Band gap
- RbBiGeS₄: 2.23 eV
- CaPd₂Bi₂: 0 eV